La(OH)3 (hexagonal, 298 K) by measurement -> standard entropy 117.81 J/(mol K)
Ge2Sb2Te5 (layered tetradymite-like, silver-saturated, extrapolated from 455-505 K, 298 K) by measurement -> standard entropy 378.86 J/(mol K)
Ca0.289Na0.361Al0.940Si5.060O12(H2O)3.468 (mordenite, 298 K) by measurement -> standard entropy 486.54 J/(mol K)
Gd (hexagonal) by measurement -> standard entropy 68 J/(mol K)
RuS2 (cubic, 298 K) by measurement -> standard entropy 48 J/(mol K)
CdBr2(H2O)4 (298.15 K) by measurement -> standard entropy 316.3 J/(mol K)
NiAl (cubic, 298 K) by measurement -> standard entropy 54.1 J/(mol K)
Mo2S3 (P21/m, monoclinic, 298 K) by measurement -> standard entropy 115 J/(mol K)
CoBr2(H2O)6 (monoclinic) by measurement -> standard entropy 375 J/(mol K)
ZnO (hexagonal, 298 K) by measurement -> standard entropy 43.6 J/(mol K)
BaCl2 (298 K) by measurement -> standard entropy 125 J/(mol K)
As (α, 298 K) by measurement -> standard entropy 35.15 J/(mol K)